Values from experiment

- Hf0.969Zr0.031 (303 K): unit cell (experimental) a = 3.2 Å, c = 5.059 Å
- Pb2Sr2La0.5Ca0.5Cu3O8: unit cell (experimental) a = 5.435 Å, b = 5.463 Å, c = 15.817 Å
- Cr(NH3)6MnF6 (Pa-3): unit cell (experimental) a = 10.059 Å
- CeC2 (body-centred tetragonal): unit cell (experimental) a = 3.878 Å, c = 6.488 Å
- VO2 (T): unit cell (experimental) a = 9.06 Å, b = 5.77 Å, c = 4.52 Å
- Cu2ZnSnSe4 (tetragonal): unit cell (experimental) c = 11.338 Å
- N (cubic): unit cell (experimental) a = 5.66 Å
- CaMg(CO3)2 (dolomite, partly cation-disordered by heat treatment at 1200 C): unit cell (experimental) a = 4.799 Å, c = 15.986 Å
- Th0.0378U0.9622Be13: unit cell (experimental) a = 10.261 Å
- NiO (Fm-3m, film, rocksalt): unit cell (experimental) a = 4.16 Å
- HfS3 (monoclinic, ZrSe3 type B, first setting, unique axis c along chains): unit cell (experimental) a = 5.09 Å, b = 8.97 Å, c = 3.59 Å
- PbBPO5 (polycrystal, trigonal): unit cell (experimental) a = 6.851 Å, c = 6.821 Å
- SrHfO3 (perovskite, pseudocubic cell): unit cell (experimental) a = 4.069 Å
- UBe12.95Cu0.05 (as cast): unit cell (experimental) a = 10.257 Å
- Na0.9Ca0.1Al1.1Si2.9O8 (plagioclase, triclinic, synthesized 30 C below solidus): unit cell (experimental) a = 8.155 Å, b = 12.871 Å, c = 7.107 Å
- PbFe2O4 (P213): unit cell (experimental) a = 7.83 Å
- Yb0.95Fe4Sb12 (Im-3, filled skutterudite): unit cell (experimental) a = 9.158 Å
- LaAu1.5Ga2.5 (P4/nmm, CaBe2Ge2 type): unit cell (experimental) a = 4.379 Å, c = 10.632 Å
- AlBe0.7B22 (tetragonal, α-AlB12 related): unit cell (experimental) a = 10.18 Å, c = 14.257 Å
- Be5Pd (C15, ordered): unit cell (experimental) a = 5.98 Å
- Mg8Ca8(UO2)24(CO3)30O4(OH)12(H2O)138 (I41/acd, ewingite): unit cell (experimental) a = 35.142 Å, c = 47.974 Å
- Sr(Cr0.5Re0.5)O3 (perovskite, (NH4)3FeF6 type): unit cell (experimental) a = 7.82 Å
- PuOCl (P4/nmm, PbFCl type): unit cell (experimental) a = 4.012 Å
- Rh2MnIn (B2, doubled B2 cell, 298 K): unit cell (experimental) a = 6.287 Å
- Ti0.93W0.07 (Im-3m, bcc): unit cell (experimental) a = 3.264 Å
- Th6Mg23 (Fm-3m, Th6Mn23 type): unit cell (experimental) a = 14.27 Å
- FeO (Fm-3m, powder, rock-salt): unit cell (experimental) a = 4.307 Å
- Mn(NH3)6I2 (J1_1 type): unit cell (experimental) a = 11.06 Å
- Zr185Sc26Y4O415 (t' (tetragonal), face-centred pseudo-cubic cell): unit cell (experimental) a = 5.094 Å, c = 5.132 Å
- Ge5Sb2Te8 (Fm-3m, rock-salt type, quenched metastable, disordered cation vacancies): unit cell (experimental) a = 5.977 Å
- PuBr3: unit cell (experimental) a = 4.1 Å, b = 12.65 Å, c = 9.15 Å
- NiSO4(H2O)6 (nickelhexahydrite): unit cell (experimental) a = 9.88 Å, b = 7.248 Å, c = 24.171 Å